Laboratory data

- RbO2 (298.15 K): heat capacity (measured) 77.6 J/(mol K)
- Tb (P63/mmc, hcp, 293 K): heat capacity (measured) 29.2 J/(mol K)
- Lu: heat capacity (measured) 29 J/(mol K)
- Na (298 K): heat capacity (measured) 27.98 J/(mol K)
- W (technically pure, 298 K): heat capacity (measured) 25.2 J/(mol K)
- NbC0.81 (ordered carbon vacancies, 300 K): heat capacity (measured) 33.85 J/(mol K)
- Cs (298 K): heat capacity (measured) 31.17 J/(mol K)
- KI: heat capacity (measured) 56.8 J/(mol K)
- Tl (nearly pure, 293 to 373 K): heat capacity (measured) 27.9 J/(mol K)
- Ho (mean over 0-100 C, 273 to 373 K): heat capacity (measured) 26.4 J/(mol K)
- Co (mean over 15-100 C, 288 to 373 K): heat capacity (measured) 26 J/(mol K)
- Na (mean over the range, 273 to 373 K): heat capacity (measured) 28.9 J/(mol K)
- Ni (mean over 0-100 C, 273 to 373 K): heat capacity (measured) 26.4 J/(mol K)
- Al2O3: heat capacity (measured) 79 J/(mol K)
- ZrO2 (P21/c, baddeleyite, 298 K): heat capacity (measured) 56.23 J/(mol K)
- Cr (293 K): heat capacity (measured) 23.08 J/(mol K)
- Fe (at STP): heat capacity (measured) 25.2 J/(mol K)
- Al (fcc, 298 K): heat capacity (measured) 24.4 J/(mol K)
- SiO2 (P3121, α-quartz, 298 K): heat capacity (measured) 44.6 J/(mol K)
- Re2O7 (298 K): heat capacity (measured) 166.1 J/(mol K)
- Zr (298 to 373 K): heat capacity (measured) 26.5 J/(mol K)
- Ce (column labelled Cv in source, 298 K): heat capacity (measured) 26.9 J/(mol K)
- Re (P63/mmc, hcp, 300 K): heat capacity (measured) 24.9 J/(mol K)
- NH4H2PO4 (tetragonal): heat capacity (measured) 145 J/(mol K)